Measured properties

By experiment, one obtains for Fe (293 K) a thermal conductivity of 0.72 W/(cm K). Measurements on Te (hexagonal, 300 K) yield a thermal conductivity of 0.03 W/(cm K). Measurements on Si (n-type, 2.5e15 cm-3 As, peak value, 22 K) yield a thermal conductivity of 46 W/(cm K). Measurements on S (amorphous, 298 K) yield a thermal conductivity of 0.0021 W/(cm K). By experiment, one obtains for SiO2 (amorphous, quartz glass, 298.2 K) a thermal conductivity of 0.014 W/(cm K). Measurements on GaN (film, epitaxial layer) yield a thermal conductivity of 1.3 W/(cm K). By experiment, one obtains for SiC (P63mc, 6H, 300 K) a thermal conductivity of 3.7 W/(cm K). Measurements on Ga0.27In0.73P0.40As0.60 (F-43m, zincblende, 300 K) yield a thermal conductivity of 0.044 W/(cm K). By experiment, one obtains for GaAs (77 K) a thermal conductivity of 2.5 W/(cm K). Measurements on AgInTe2 (I-42d, chalcopyrite) yield a thermal conductivity of 0.015 W/(cm K). By experiment, one obtains for SiO2 (amorphous, quartz glass, 500 K) a thermal conductivity of 0.016 W/(cm K). By experiment, one obtains for SiC (P63mc, 6H, 298 K) a thermal conductivity of 4.9 W/(cm K). Measurements on Y3Al5O12 (76 K) yield a thermal conductivity of 0.86 W/(cm K). By experiment, one obtains for Y3Fe5O12 (garnet, 100 K) a thermal conductivity of 0.26 W/(cm K). By experiment, one obtains for Cu (1273 K) a thermal conductivity of 3.4 W/(cm K). By experiment, one obtains for C (Fd-3m, diamond, type I, unirradiated, 450 K) a thermal conductivity of 6.3 W/(cm K). By experiment, one obtains for Pt (purity at least 99.9%, 1400 K) a thermal conductivity of 0.81 W/(cm K). By experiment, one obtains for SnO2 (ceramic, 98 wt% SnO2, bulk density 6.5 g/cm3, 361.6 K) a thermal conductivity of 0.27 W/(cm K). By experiment, one obtains for Al2O3 (approximate temperature, 1500 K) a thermal conductivity of 0.06 W/(cm K). By experiment, one obtains for Ge (high-purity, 100 K) a thermal conductivity of 2.3 W/(cm K). By experiment, one obtains for SiO2 (quartz, recommended values, high purity, in the basal plane, 300 K) a thermal conductivity of 0.062 W/(cm K). Measurements on Tl (373 K) yield a thermal conductivity of 0.45 W/(cm K). Measurements on Sn (white, 300 K) yield a thermal conductivity of 0.67 W/(cm K). Measurements on InAs (lattice part, 298 K) yield a thermal conductivity of 0.29 W/(cm K).